Measured properties

According to lab measurements, B (γ (orthorhombic)) has a bulk modulus of 227 GPa.